formula	resistivity (experimental) [μΩ cm]
CoSi2 (film, UHV evaporated Co on crystalline Si, annealed 900 C in UHV, 298 K)	17
Cr4B (293 K)	176
Cu (oxygen-free, 99.99% Cu, 293 K)	1.71
Cu (annealed copper standard, 100% IACS, 293 K)	1.7241
Al (printed as conductivity, 298 K)	2.63
Cu0.951Zn0.049 (95 wt% Cu, 300 K)	2.97
Pt (wrought metal)	9.85
Ru (polycrystal, hexagonal, 273 K)	6.67
Ir (fcc)	5.8
Ag (298 K)	1.61
Pt (film, 100 nm thick film, large residual part, 300 K)	20.2
Tm (at standard temperature, along c)	46
Ti2AlC (electrical conductivity, 298 K)	22.6
Cu0.706Zn0.294 (α (fcc), 70-30 brass by weight, annealed, 473 K)	7.9
Os (298 K)	9.62
Au0.684Pd0.316 (polycrystal, 293 K)	12.93
Ga (Cmce, polycrystal, alpha, 293 K)	15.05
Co30Zr70 (amorphous, metallic glass)	173
Sn (β, 333.15 K)	14
Cu (cubic, 293 K)	1.68
Al (at 0.95 of melting temperature)	10.3
Sc (electrical conductivity)	56.2
Co (hexagonal, 293 K)	6.2
Cu (99.99% pure, 298 K)	1.7
Cs2Pt(CN)4(FHF)0.39 (I4/mcm, conductivity along Pt chain, 298 K)	625
Mg (residual resistivity subtracted, 295 K)	4.3
Au (bulk metal)	2.21
TiN (film, sputtered, 298 K)	43
Tb (α, along a, 298 K)	123.5
Al (conductor wire, 293 K)	2.9
Fe3O4 (Fd-3m, inverse spinel, electrical conductivity, above Verwey transition, 300 K)	4000
Cu0.140Au0.860 (300 K)	7.46